Experimental results

Nb3Ge (Pm-3n, A15, onset, disordered by neutron irradiation to 2.1e19 n/cm2) | experimental | superconducting temperature 9.1 K
NbBe2 (Fd-3m, C-15) | experimental | superconducting temperature 2.15 K
Nb3Ga (Pm-3n, Cr3Si type, normally prepared, off stoichiometry) | experimental | superconducting temperature 14.5 K
NdRh4B4 | experimental | superconducting temperature 5.4 K
Mo | experimental | superconducting temperature 0.917 K
La1.8Sr0.2CuO4 (transition midpoint, approximate) | experimental | superconducting temperature 33 K
Al (Fm-3m, fcc) | experimental | superconducting temperature 1.1795 K
ZrN (half of normal resistance lost) | experimental | superconducting temperature 9.5 K
Nb3Rh0.95Os0.05 (Pm-3n, Cr3Si type) | experimental | superconducting temperature 2.39 K
CeCu2Si2 (1-2 at.% Cu excess, highest in series) | experimental | superconducting temperature 0.67 K
U0.994Lu0.006Be13 (polycrystal) | experimental | superconducting temperature 0.625 K
Nb3Al (Pm-3n, Cr3Si type, as cast) | experimental | superconducting temperature 17.5 K
Hg0.5Pb0.5Ba2Ca4Cu5O12 (P4/mmm, tetragonal) | experimental | superconducting temperature 115 K
Pb (Fm-3m, fcc) | experimental | superconducting temperature 7.17 K
Nb3Ge | experimental | superconducting temperature 22.9 K
Mo2BC | experimental | superconducting temperature 7.2 K
Er0.8Tb0.2Ni2B2C | experimental | superconducting temperature 3.6 K
NbH0.1 (body-centred cubic) | experimental | superconducting temperature 7.38 K
KTl1.5C8 (stage 2) | experimental | superconducting temperature 2.45 K
Nb0.5Ti0.5 (arc-melted) | experimental | superconducting temperature 9.5 K
Tl2Ba2Ca2Cu3O10 (polycrystal, Tl-2223, multiphase sample) | experimental | superconducting temperature 122 K
Bi2Sr2CuO6 (nominal composition) | experimental | superconducting temperature 12 K
Cr3Rh (Pm-3n, A15) | experimental | superconducting temperature 0.3 K
Sr0.9Nd0.1CuO2 (film, infinite-layer, onset, epitaxial film by pulsed-laser deposition) | experimental | superconducting temperature 28 K